Measured properties

Experiments find that BP (F-43m, sphalerite, 298 K) has a band gap of 2.2 eV.